Values from experiment

- K2Fe(SO4)2(H2O)6 (at 589 nm, monoclinic, greatest principal value): refractive index (measured) 1.5
- Fe0.95Mn0.05SiO3 (at 589 nm, clinoferrosilite, greatest principal value): refractive index (measured) 1.8
- SiC (at 589 nm, α (hexagonal, synthetic moissanite), along c): refractive index (measured) 2.7
- Na0.6Ca0.4Al1.4Si2.6O8 (at 589 nm, andesine, least principal value): refractive index (measured) 1.6
- Bi12TiO20 (at 632.8 nm): refractive index (measured) 2.5
- Ge (at 4000 nm, 298 K): refractive index (measured) 4
- NiSi (film, at 1549.8 nm, polycrystalline film): refractive index (measured) 1.5
- Si (at 546 nm): refractive index (measured) 4
- MgSiO3 (at 589 nm, enstatite (orthorhombic), natural mineral, low-iron end, least principal value): refractive index (measured) 1.7
- Si3N4 (amorphous, film): refractive index (measured) 1.9
- Hg2OCl (at 671 nm, terlinguaite, lithium line, least principal value): refractive index (measured) 2.4
- (NH4)2SiF6 (at 589 nm, cryptohalite): refractive index (measured) 1.4
- RbTiOAsO4 (at 587.56 nm, least principal value, 293 K): refractive index (measured) 1.8
- (NH4)2Ni(SO4)2(H2O)6 (P21/c, at 589 nm, monoclinic, H4_4, greatest principal value): refractive index (measured) 1.5
- Ca3Al2O6 (cubic, clinker mineral): refractive index (measured) 1.7
- CaWO4 (I41/a, at 589 nm, scheelite, single value): refractive index (measured) 1.9
- InSb (long-wavelength limit, n infinity): refractive index (measured) 4
- ZnAl2O4 (at 589 nm, gahnite, approximate value): refractive index (measured) 1.8
- SiO (film, at 550 nm, indicative, varies with preparation): refractive index (measured) 2
- SiO2 (amorphous, at 850 nm, fused silica): refractive index (measured) 1.5
- Eu2O3 (film, at 700 nm, substrate at 350 C): refractive index (measured) 1.9
- PbWO4 (at 589 nm, stolzite, least principal value): refractive index (measured) 2.2
- MgCaSiO4 (at 589 nm, monticellite, mean index): refractive index (measured) 1.7
- SiO2 (at 546 nm, quartz, along c, 173 K): refractive index (measured) 1.6
- Al2O3 (sapphire, infrared ATR crystal): refractive index (measured) 1.6
- CaSO4(Na2SO4)2(H2O)2 (at 589 nm, greatest principal value): refractive index (measured) 1.5
- InSb (F-43m, at 2070 nm, zincblende): refractive index (measured) 4
- PbWO4 (I41/a, at 420 nm, scheelite, higher of two principal indices): refractive index (measured) 2.4
- Be3Al2Si6O18 (at 589 nm, beryl, synthetic emerald, approximate value): refractive index (measured) 1.6
- Au (at 589.29 nm): refractive index (measured) 0.27
- ZnS (Ag-doped): refractive index (measured) 2.4
- Fe(SO4)(OH)(H2O)2 (at 589 nm, butlerite, artificial, least principal value): refractive index (measured) 1.6